Measurements on C0.98N0.02 (amorphous, film, tetrahedral amorphous carbon, 2 at.% N) yield an optical gap of 0.8 eV. Measurements on Si (amorphous, film, top-cell absorber layer of triple-junction solar cell, likely hydrogenated) yield an optical gap of 1.8 eV. Measurements on Bi1.04Cu1.05Se0.99Br0.01O (diffuse reflectance) yield an optical gap of 0.8 eV. Measurements on C (Fd-3m, film, diamond) yield an optical gap of 5.0 eV. By experiment, one obtains for Si (amorphous, film, hydrogenated, glow-discharge deposited, described as direct) an optical gap of 1.6 eV. By experiment, one obtains for CdSe (300 K) an optical gap of 1.7 eV. By experiment, one obtains for Ge15Sb5Te80 (amorphous, film, indirect transitions, nominal composition, thickness dependent, optical transmission) an optical gap of 0.7 eV. Measurements on Zn0.91Co0.09O (film, direct, nominal 9% Co doping, UV-Vis Tauc plot) yield an optical gap of 3.1 eV. By experiment, one obtains for CdS0.8Te0.2 (P63mc, film, wurtzite, direct allowed transition, optical transmission) an optical gap of 2.0 eV. By experiment, one obtains for CeO2 an optical gap of 3.2 eV. By experiment, one obtains for ZnO (P63mc, film, wurtzite, diffuse reflectance) an optical gap of 3.2 eV. By experiment, one obtains for Bi2Te2.76Se0.24 (film, 7.3e+19 carriers per cm³, n-type, absorption edge not corrected for Burstein-Moss shift, FTIR transmission, 298 K) an optical gap of 0.2 eV. Measurements on InAs (minimum photon energy for interband absorption, 298 K) yield an optical gap of 0.3 eV. Measurements on SnO2 (film, indirect, sprayed film, absorption edge plot) yield an optical gap of 3.2 eV.